formula	refractive index (lab-measured)
Cu(UO2)2(AsO4)2(H2O)8 (P42/n, at 589 nm, metazeunerite, in the basal plane)	1.6
(NH4)2BeF4 (greatest principal value)	1.4
Na0.8Ca0.2Al1.2Si2.8O8 (at 589 nm, low-temperature plagioclase (oligoclase), greatest principal value)	1.5
Y2O3 (film, cubic, ALD film)	1.8
ZnS (mid-infrared)	2.2
Na0.48Ca0.52Al1.52Si2.48O8 (at 589 nm, plagioclase (labradorite), natural, An52, composition not determined on the same pieces, greatest principal value)	1.6
SrTiO3 (at 633 nm)	2.4
AgInSe2 (at 1600 nm, in the basal plane, 298 K)	2.7
Zn2(AsO4)(OH)(H2O) (P21/c, at 589 nm, legrandite, greatest principal value)	1.7
Mg3TiB2O8 (Pnma, at 589 nm, warwickite, least principal value)	1.8
CdCr2S4 (polycrystal, at 1500 nm, hot-pressed)	3
Na6MgB24O40(H2O)22 (at 589 nm, rivadavite, least principal value)	1.5
AgCl (Fm-3m, at 486 nm, cerargyrite)	2.1
Al2Si4O10(OH)2 (at 589 nm, pyrophyllite, single value)	1.6
Ca2Al2SiO7 (at 589 nm, tetragonal, in the basal plane)	1.7
CdS (at 589.3 nm, along c)	2.5
MgF2 (film, at 633 nm)	1.4
KH2PO4 (at 1000 nm, in the basal plane)	1.5
BaCl2(H2O)2 (at 589 nm, greatest principal value)	1.7
PbSO4 (Pnma, at 486.1 nm, anglesite, least principal value, 293 K)	1.9
Na0.6Ca0.4Al1.4Si2.6O8 (at 589 nm, andesine, greatest principal value)	1.6
MgO (at 589 nm, periclase, synthetic)	1.7
(ZrO2)0.89(Y2O3)0.11 (at 632.8 nm, cubic)	2.2
MgFe4(SO4)6(OH)2(H2O)20 (at 589 nm, magnesiocopiapite, least principal value)	1.5